Measured properties

TiO2 (P42/mnm, powder, rutile, 2p3/2, for Ti) was studied experimentally, and its core-level binding energy equals 458.2 eV.

As measured, CoO (2p3/2, for Co) is found to have a core-level binding energy of 780.5 eV.

As measured, Pb (4p3/2, for Pb) is found to have a core-level binding energy of 643.5 eV.

Ce2Mo4O15 (3d5/2, approximate, referenced to C 1s = 284.6 eV, for Ce) was studied experimentally, and its core-level binding energy equals 882 eV.

Hf2FeH4 (4d5/2, relative to Fermi level, for Hf) was studied experimentally, and its core-level binding energy equals 211.5 eV.

As measured, La0.95Ce0.05MnO3 (powder, perovskite, O 1s, lattice oxygen; nominal composition, A-site deficient, for O) is found to have a core-level binding energy of 529.5 eV.

Zr (4s1/2, for Zr) was studied experimentally, and its core-level binding energy equals 52 eV.

Si2N2O (amorphous, film, 2p; ammonia-nitrided sol-gel silica film, composition approximate, for Si) was studied experimentally, and its core-level binding energy equals 101.9 eV.

As measured, Ta2O5 (amorphous, film, Ta 4f5/2, dual ion beam sputtered, for Ta) is found to have a core-level binding energy of 28.16 eV.

PbSe (Se 3d (3/2, 5/2 unresolved), for Se) was studied experimentally, and its core-level binding energy equals 53.3 eV.

As measured, NaSnF3 (3d5/2, for Sn) is found to have a core-level binding energy of 487.4 eV.

As measured, K2BeF4 (2p3/2, charging-corrected, relative to vacuum, for K) is found to have a core-level binding energy of 298.5 eV.